Experimental results

[measured] KHgF3 (GdFeO3 type): unit cell = a = 6.2 Å, b = 6.28 Å, c = 8.81 Å
[measured] NaTaF6 (cubic, NaSbF6 type): unit cell = a = 8.28 Å
[measured] LiZnPO4(H2O) (powder, α): unit cell = a = 10.52 Å, b = 8.13 Å, c = 5.02 Å
[measured] Ta2N (P63/mmc, W2C type): unit cell = a = 3.04 Å, c = 4.92 Å
[measured] V (bcc): unit cell = a = 3.03 Å
[measured] Pr2F(AuF4)5 (P41212): unit cell = a = 8.3 Å, c = 25.89 Å
[measured] ZnCsPO4 (high-temperature form, NH4LiSO4-type framework): unit cell = a = 9.19 Å, b = 5.49 Å, c = 9.41 Å
[measured] Cu3(Cr(CN)6)2(H2O)6 (powder): unit cell = a = 10.32 Å